Experimental results

compound, source, thermal conductivity [W/(m K)]
UN (1273 K), measured, 24.5
"Si (n-type, bulk)", measured, 150
AgGaSe2, measured, 1
Cu (oxygen-free high-conductivity), measured, 392
InAs, measured, 21
"Au0.107Cu0.893 (composition converted from weight %, 373.15 K)", measured, 114
FeSi (298 K), measured, 10
"Al (99.999% pure, annealed, 4 K)", measured, 1850
"Sm (polycrystal, 173.2 K)", measured, 10
"CaCO3 (calcite, 293 K)", measured, 3.59
"Al (Fm-3m, fcc)", measured, 234.46
U (473 K), measured, 31.1
Ni3Sn4 (296 K), measured, 20
Cu (298 K), measured, 392.46
"Sn (β (white tin), 293 K)", measured, 65
"GaN (approximate, semi-insulating, ammonothermal, impurities about 2e18 cm-3, 298 K)", measured, 230
Cr (298 K), measured, 89.9
"ZrC (approximate value, 1773 K)", measured, 27.2
"SiC (ceramic, typical structural ceramic)", measured, 100
"Rh (Fm-3m, fcc, 273 to 373 K)", measured, 150.1
"C (diamond, type IIa)", measured, 2400
"Ta4AlC3 (413 MAX phase, 1300 K)", measured, 26
Mg2Si (330 K), measured, 10.5
"Si0.7Ge0.3 (n-type, doped thermoelectric alloy, 1300 K)", measured, 4.53
"Au (moderate temperatures, up to 400 F)", measured, 311.5
Mg (298 K), measured, 160
Sn (77 K), measured, 89
"Cu (polycrystal, electrodeposited foil, typical)", measured, 392
"Cs (high purity, 10 K)", measured, 68
"TiO2 (P42/mnm, rutile, in the basal plane, 313 K)", measured, 8.8
"H2O (ice, 253.2 K)", measured, 2.42
"Al2O3 (corundum, 1773 K)", measured, 5.8